Experimental results

Experiment gives Al2O3 (sapphire, 298 K) a Knoop hardness of 2200 kgf/mm².

Experiments find that LiF (600 g load) has a Knoop hardness of 102 kgf/mm².

Experiments find that YbB12 (Fm-3m, UB12 type, 100 g load) has a Knoop hardness of 2400 kgf/mm².

Experiment gives SiC (α, 100 g load, in the basal plane) a Knoop hardness of 2760 kgf/mm².

Experiment gives AlSb (F-43m, zincblende) a Knoop hardness of 408 kgf/mm².

Experiments find that SiO2 (amorphous, vitreous silica, 0.1 kgf load) has a Knoop hardness of 490 kgf/mm².

Experiment gives SiC (ceramic, α, sintered, 298 K) a Knoop hardness of 2800 kgf/mm².

Experiment gives Ag3Sn a Knoop hardness of 85 kgf/mm².

Experiments find that TlBr (500 g load) has a Knoop hardness of 12 kgf/mm².

Experiment gives ZnSe (sphalerite, CVD material) a Knoop hardness of 137 kgf/mm².

Experiment gives MnS ((011) face, α, along = long axis of indent, along [010], 293 K) a Knoop hardness of 119 kgf/mm².

Experiments find that Al2O3 (R-3c, α (sapphire), along c) has a Knoop hardness of 2200 kgf/mm².

Experiments find that Al2O3 (ceramic, density 3.8 g/cm3) has a Knoop hardness of 2500 kgf/mm².

Experiment gives ZnS (polycrystal, CVD, treated at high temperature and pressure, 50 g load) a Knoop hardness of 160 kgf/mm².

Experiment gives ZnSe (F-43m, zinc blende) a Knoop hardness of 120 kgf/mm².

Experiments find that VC (Fm-3m, NaCl type) has a Knoop hardness of 2660 kgf/mm².

Experiments find that Mo has a Knoop hardness of 275 kgf/mm².

Experiments find that TlBr has a Knoop hardness of 12 kgf/mm².

Experiment gives B4C (1 N load, 300 K) a Knoop hardness of 2970 kgf/mm².

Experiments find that MgF2 (ceramic, hot-pressed) has a Knoop hardness of 585 kgf/mm².

Experiment gives UO2 (500 g load, stoichiometric UO2.00) a Knoop hardness of 640 kgf/mm².

Experiment gives GaAs (cubic, 298 K) a Knoop hardness of 750 kgf/mm².

Experiments find that BN (F-43m, (111) face, cubic, 500 g load, along [110]) has a Knoop hardness of 4500 kgf/mm².

Experiments find that Al (Fm-3m, (110) face, fcc, along [1-10]) has a Knoop hardness of 16 kgf/mm².